Experimental results

- GaN (film, hexagonal, homoepitaxial layer): zone-centre LO phonon (experimental) 92 meV
- GaN (low temperature, from luminescence): zone-centre LO phonon (experimental) 92 meV
- ZnO (hexagonal, 300 K): zone-centre LO phonon (experimental) 72 meV
- CdTe (from phonon replica spacing of Y band): zone-centre LO phonon (experimental) 21 meV